Measured properties

As measured, Cu2MnSnS4 (tetragonal, congruent) is found to have a melting point of 909 °C.
As measured, Ce (δ) is found to have a melting point of 800 °C.
As measured, NaOH(H2O)3.5 (congruent) is found to have a melting point of 15 °C.
Pd0.503Ag0.497 was studied experimentally, and its melting point equals 1288 °C.
GeH4 was studied experimentally, and its melting point equals -164.8 °C.
NbN (Fm-3m, NaCl type) was studied experimentally, and its melting point equals 2300 °C.
Ga2Y (congruent) was studied experimentally, and its melting point equals 1350 °C.
As measured, Ir (Ag type) is found to have a melting point of 2443 °C.
As measured, RbCN is found to have a melting point of 599 °C.
LiPO3 was studied experimentally, and its melting point equals 665 °C.
ScB2 was studied experimentally, and its melting point equals 2249 °C.
As measured, WSi2 (I4/mmm, tetragonal, congruent) is found to have a melting point of 2165 °C.
LiHg was studied experimentally, and its melting point equals 600.5 °C.
CdCl2 (rhombohedral) was studied experimentally, and its melting point equals 564 °C.
As measured, Cu2O (at oxygen fugacity about 8e-4) is found to have a melting point of 1242 °C.
Ba3Y2WO9 (cubic) was studied experimentally, and its melting point equals 1470 °C.
Sm2O3 was studied experimentally, and its melting point equals 2315 °C.
As measured, Nb2C is found to have a melting point of 3080 °C.
As measured, SiO2 (quartz) is found to have a melting point of 1423 °C.
As measured, ZrBe5 is found to have a melting point of 1530 °C.
TmBa2Cu3O7 (incongruent (peritectic decomposition), in air, oxygen content nominal) was studied experimentally, and its melting point equals 960 °C.
As measured, MgCr2O4 (spinel) is found to have a melting point of 2390 °C.
As measured, K3BiCl6 (α) is found to have a melting point of 580 °C.
As measured, HfN (Fm-3m, rocksalt) is found to have a melting point of 3330 °C.